According to lab measurements, Fe0.67W0.33O0.99F2.01 (powder, annealed 45 h at 600 C, disordered) has a Curie-Weiss temperature of -310 K.

According to lab measurements, CrBr3 (fit above about 100 K) has a Curie-Weiss temperature of 47 K.

In the laboratory, NiF2 (P42/mnm, rutile) shows a Curie-Weiss temperature of -116 K.

According to lab measurements, UBi (approximate) has a Curie-Weiss temperature of 105 K.

In the laboratory, CuCl2 shows a Curie-Weiss temperature of -109 K.

According to lab measurements, EuO (fit above 200 K) has a Curie-Weiss temperature of 81 K.

According to lab measurements, MnCl2 (R-3m, CdCl2 type, along c) has a Curie-Weiss temperature of -3.3 K.

In the laboratory, TbNi2B2C (along c) shows a Curie-Weiss temperature of -8.3 K.